Measured properties

TaB2 (HV 0.05 (50 gf load)) was studied experimentally, and its Vickers hardness equals 2500 kgf/mm².
Ta2B (tetragonal) was studied experimentally, and its Vickers hardness equals 2430 kgf/mm².
As measured, Rh (annealed) is found to have a Vickers hardness of 120 kgf/mm².
Au (polycrystal, annealed, 298 K) was studied experimentally, and its Vickers hardness equals 25 kgf/mm².
Al2O3 (R-3c, ceramic, α, conventionally sintered bulk, 298 K) was studied experimentally, and its Vickers hardness equals 1900 kgf/mm².
Fe2O3 (γ, maghemite) was studied experimentally, and its Vickers hardness equals 410 kgf/mm².
Fe2O3 (maghemite, 100 g load, average, natural mineral) was studied experimentally, and its Vickers hardness equals 412 kgf/mm².
As measured, Ti (99.95% purity) is found to have a Vickers hardness of 90 kgf/mm².